{"formula": "Sb (298.15 K)", "source": "measured", "linear thermal expansion coefficient [10⁻⁶/K]": 9}
{"formula": "U (293 to 373 K)", "source": "measured", "linear thermal expansion coefficient [10⁻⁶/K]": 14.9}
{"formula": "Si3N4 (ceramic, technical ceramic, density 3.2 g/cm3)", "source": "measured", "linear thermal expansion coefficient [10⁻⁶/K]": 4}
{"formula": "Al2TiO5 (along c)", "source": "measured", "linear thermal expansion coefficient [10⁻⁶/K]": -2.7}
{"formula": "AlPO4 (berlinite, first-order coefficient, along a)", "source": "measured", "linear thermal expansion coefficient [10⁻⁶/K]": 15.9}
{"formula": "SrO", "source": "measured", "linear thermal expansion coefficient [10⁻⁶/K]": 13.7}
{"formula": "W (100 K)", "source": "measured", "linear thermal expansion coefficient [10⁻⁶/K]": 2.7}
{"formula": "I (orthorhombic, along b, 298 K)", "source": "measured", "linear thermal expansion coefficient [10⁻⁶/K]": 95}
{"formula": "Cr2AlC (211 MAX phase, along a)", "source": "measured", "linear thermal expansion coefficient [10⁻⁶/K]": 12.8}
{"formula": "W (1273 K)", "source": "measured", "linear thermal expansion coefficient [10⁻⁶/K]": 5.17}
{"formula": "Pt (273 to 373 K)", "source": "measured", "linear thermal expansion coefficient [10⁻⁶/K]": 9.09}
{"formula": "MgO (Kodak Irtran 5)", "source": "measured", "linear thermal expansion coefficient [10⁻⁶/K]": 11.5}
{"formula": "Si3N4 (ceramic, hot-pressed, 298 K)", "source": "measured", "linear thermal expansion coefficient [10⁻⁶/K]": 2.7}
{"formula": "C (P63/mmc, graphite, along c)", "source": "measured", "linear thermal expansion coefficient [10⁻⁶/K]": 28}
{"formula": "Ni (commercial purity, 99.5% Ni, 298 to 873 K)", "source": "measured", "linear thermal expansion coefficient [10⁻⁶/K]": 15.5}
{"formula": "HBr (III, along c, 100 K)", "source": "measured", "linear thermal expansion coefficient [10⁻⁶/K]": -60}
{"formula": "Si (1000 K)", "source": "measured", "linear thermal expansion coefficient [10⁻⁶/K]": 4.258}
{"formula": "Al2O3 (ceramic, 99.6% Al2O3 substrate, 298 to 873 K)", "source": "measured", "linear thermal expansion coefficient [10⁻⁶/K]": 7.5}
{"formula": "Hf (hexagonal)", "source": "measured", "linear thermal expansion coefficient [10⁻⁶/K]": 6}
{"formula": "Te (hexagonal, 293 K)", "source": "measured", "linear thermal expansion coefficient [10⁻⁶/K]": 16.75}
{"formula": "TiSi2 (orthorhombic)", "source": "measured", "linear thermal expansion coefficient [10⁻⁶/K]": 11.5}
{"formula": "Na (approximate value)", "source": "measured", "linear thermal expansion coefficient [10⁻⁶/K]": 70}
{"formula": "Al2Mo3O12 (orthorhombic, mean linear, above 473 K transition)", "source": "measured", "linear thermal expansion coefficient [10⁻⁶/K]": -2.83}
{"formula": "As2S3 (amorphous, glass)", "source": "measured", "linear thermal expansion coefficient [10⁻⁶/K]": 23.7}
{"formula": "SiO2 (amorphous, 300 K)", "source": "measured", "linear thermal expansion coefficient [10⁻⁶/K]": 0.3}
{"formula": "CaFeSn(PO4)3 (powder, NZP type, along a, 298 to 1073 K)", "source": "measured", "linear thermal expansion coefficient [10⁻⁶/K]": -3.37}
{"formula": "FeF2 (P42/mnm, rutile, along c, 298 K)", "source": "measured", "linear thermal expansion coefficient [10⁻⁶/K]": -0.1}
{"formula": "Th (293 to 1273 K)", "source": "measured", "linear thermal expansion coefficient [10⁻⁶/K]": 12.3}
{"formula": "Si3N4 (β, along c, 273 to 1273 K)", "source": "measured", "linear thermal expansion coefficient [10⁻⁶/K]": 3.72}
{"formula": "ZrO2 (monoclinic, 298 to 1323 K)", "source": "measured", "linear thermal expansion coefficient [10⁻⁶/K]": 7.72}
{"formula": "W (80 K)", "source": "measured", "linear thermal expansion coefficient [10⁻⁶/K]": 2.2}
{"formula": "Cr2O3 (along a)", "source": "measured", "linear thermal expansion coefficient [10⁻⁶/K]": 8.1}